[lab-measured] OsCl4 (298 K): formation enthalpy = -60.9 kcal/mol
[lab-measured] Ta2N (hexagonal, 298 K): formation enthalpy = -64.7 kcal/mol
[lab-measured] NH4Cl (II, 298 K): formation enthalpy = -75.18 kcal/mol
[lab-measured] MgC2 (298 K): formation enthalpy = 21 kcal/mol
[lab-measured] CaCl2(H2O)2 (298 K): formation enthalpy = -335.5 kcal/mol
[lab-measured] PbO: formation enthalpy = -50.8 kcal/mol
[lab-measured] Ca2Al2SiO7 (gehlenite): formation enthalpy = -953.4 kcal/mol
[lab-measured] TiH1.974 (298.15 K): formation enthalpy = -29.5 kcal/mol
[lab-measured] HfN: formation enthalpy = -81.4 kcal/mol
[lab-measured] TbO1.71 (298 K): formation enthalpy = -227.6 kcal/mol
[lab-measured] LaI3 (298 K): formation enthalpy = -167.4 kcal/mol
[lab-measured] Rb2O (298 K): formation enthalpy = -78.9 kcal/mol
[lab-measured] Cr2O3 (amorphous, 291 K): formation enthalpy = -266.2 kcal/mol
[lab-measured] Sm2(SO4)3(H2O)8: formation enthalpy = -1522 kcal/mol
[lab-measured] TiBr4 (298 K): formation enthalpy = -155 kcal/mol
[lab-measured] NaNO2 (298 K): formation enthalpy = -85.9 kcal/mol
[lab-measured] MnO (291 K): formation enthalpy = -96.5 kcal/mol
[lab-measured] AuPb2 (298 K): formation enthalpy = -1.5 kcal/mol
[lab-measured] UO3 (α, orthorhombic, 298 K): formation enthalpy = -291 kcal/mol
[lab-measured] TiBr2 (CdI2 type, 298 K): formation enthalpy = -96.9 kcal/mol
[lab-measured] UAl4 (298 K): formation enthalpy = -29.8 kcal/mol
[lab-measured] ZrH2 (298 K): formation enthalpy = -39 kcal/mol
[lab-measured] ZnSO4 (298 K): formation enthalpy = -234.55 kcal/mol
[lab-measured] PrO2 (298 K): formation enthalpy = -232.9 kcal/mol